composition	core-level binding energy (measured) [eV]
BN (film, cubic, 1s, for B)	191.8